Reported measurements

- Be (polycrystal, I-70 grade): melting point (experimental) 1560 K
- B2H6 (monoclinic): melting point (experimental) 107.7 K
- RbBr: melting point (experimental) 953 K
- TiC: melting point (experimental) 3450 K
- CePO4: melting point (experimental) 2318 K
- UN: melting point (experimental) 3030 K
- CsOH (β): melting point (experimental) 619 K
- Co2MnGe (L21, approximate): melting point (experimental) 1300 K
- RbCl: melting point (experimental) 995 K
- (NH4)2SO4 (decomposes after melting): melting point (experimental) 786 K
- AlP: melting point (experimental) 2803 K
- P4O10 (II, triple point, 3700 mm Hg): melting point (experimental) 693 K
- CuGaSe2 (I-42d, chalcopyrite): melting point (experimental) 1310 K
- Li2TeO3: melting point (experimental) 993 K
- AsF3: melting point (experimental) 267 K
- Ni7Si13: melting point (experimental) 1245 K
- Ag (approximate): melting point (experimental) 1234 K
- MgRbP3O9 (incongruent): melting point (experimental) 1139 K
- NH4Ag4I5 (P4332, α, cubic): melting point (experimental) 505 K
- LiNaSO4 (bcc): melting point (experimental) 888 K
- NbSi2 (hexagonal): melting point (experimental) 2272 K
- YB2 (P6/mmm, AlB2 type, from phase diagram): melting point (experimental) 2373 K
- YbCl3: melting point (experimental) 1140 K
- CdTe (F-43m, zincblende): melting point (experimental) 1367 K